Laboratory data

## BaO (nonstoichiometric phase, 298 K)
Lab-measured results
standard entropy: 17 cal/(mol K)

## MgO (Fm-3m, periclase, 298 K)
Lab-measured results
standard entropy: 6.5 cal/(mol K)

## BaB6 (298 K)
Lab-measured results
standard entropy: 25 cal/(mol K)

## Ru (α, 298 K)
Lab-measured results
standard entropy: 6.9 cal/(mol K)

## Be(OH)2 (derived from decomposition to BeO and H2O, uncertainty 1)
Lab-measured results
standard entropy: 11 cal/(mol K)

## AuSb2 (298 K)
Lab-measured results
standard entropy: 28 cal/(mol K)

## CaSO4 (α, 298 K)
Lab-measured results
standard entropy: 26 cal/(mol K)

## KMg3AlSi3O10F2 (fluor-phlogopite)
Lab-measured results
standard entropy: 76 cal/(mol K)